Experimental results

Experiments find that CaF2 (2p, for Ca) has a core-level binding energy of 347.8 eV.
Experiment gives BiVO4 (powder, O 1s, lattice oxygen, for O) a core-level binding energy of 529.3 eV.
Experiments find that Dy2O3 (3d3/2, relative to vacuum level, for Dy) has a core-level binding energy of 1342.5 eV.
Experiments find that Ru (Ru 3d5/2, for Ru) has a core-level binding energy of 279.9 eV.
Experiment gives Sr2FeMoO6 (powder, double perovskite, 3d3/2, Mo6+ component, unannealed, slightly oxygen-deficient, for Mo) a core-level binding energy of 235.68 eV.
Experiment gives K3Co(CN)6 (3s, for Co) a core-level binding energy of 104 eV.
Experiment gives Tl2OsBr6 (4f7/2, for Os) a core-level binding energy of 52.9 eV.
Experiment gives InS (3d5/2, for In) a core-level binding energy of 444.4 eV.
Experiments find that Ta2O5 (film, 1s, for O) has a core-level binding energy of 530.9 eV.
Experiments find that Mo (Mo 3d5/2, for Mo) has a core-level binding energy of 227.85 eV.
Experiments find that Ni0.495Sb0.505 (3d5/2, relative to Fermi level, for Sb) has a core-level binding energy of 527.87 eV.
Experiment gives K3Al(OH)6Mo6O18(H2O)7 (2p, relative to C 1s = 285 eV, sample preheated to 100 C in spectrometer, may be partly dehydrated, for Al) a core-level binding energy of 74.8 eV.
Experiments find that LiF (F 1s, for F) has a core-level binding energy of 686 eV.
Experiments find that Gd (4p3/2, for Gd) has a core-level binding energy of 270.9 eV.
Experiments find that Pd(CN)2 (3d5/2, for Pd) has a core-level binding energy of 338.7 eV.
Experiments find that Li4GeS4 (powder, S 2p3/2, non-bridging sulfur, for S) has a core-level binding energy of 160.8 eV.
Experiments find that TiO2 (film, 2p3/2, Cr-doped micro-arc oxidation film, for Ti) has a core-level binding energy of 458.8 eV.
Experiment gives W (4s, for W) a core-level binding energy of 594.1 eV.
Experiments find that Ti (film, 2p3/2, metallic layer beneath TiO2 film, for Ti) has a core-level binding energy of 453.8 eV.
Experiment gives Ag (3p1/2, for Ag) a core-level binding energy of 603.8 eV.
Experiment gives Co (3p1/2, relative to Fermi level, for Co) a core-level binding energy of 58.9 eV.
Experiment gives FeOOH (Fe 2p3/2, for Fe) a core-level binding energy of 711.6 eV.
Experiments find that LiNbO3 (R3c, 3p1/2, Ti-diffused surface after Ar+ etching, C1s = 284.58 eV, for Nb) has a core-level binding energy of 382.08 eV.
Experiments find that Ba7Nb3.8Cr0.2MoO20.1 (hexagonal perovskite-related, 3d5/2, for Nb) has a core-level binding energy of 207.1 eV.
Experiment gives CsI (4p, for I) a core-level binding energy of 123.3 eV.
Experiment gives SnO2 (P42/mnm, film, rutile, 3d3/2, film from annealed nanoparticle colloid, for Sn) a core-level binding energy of 495.2 eV.
Experiments find that Na2SeO3 (Se 3d5/2, for Se) has a core-level binding energy of 57.9 eV.
Experiment gives InCl3 (3d5/2, for In) a core-level binding energy of 445.7 eV.
Experiment gives Sc2O3 (2p3/2, oxide grown on metal, for Sc) a core-level binding energy of 401.6 eV.
Experiments find that NiO (film, 2p3/2, Ni2+ component, Li-doped film annealed at 400 °C for 1 h, for Ni) has a core-level binding energy of 854 eV.
Experiments find that Zn (Zn 2p3/2, approximate, for Zn) has a core-level binding energy of 1021.5 eV.
Experiments find that CaCO3 (powder, 1s, for C) has a core-level binding energy of 289.7 eV.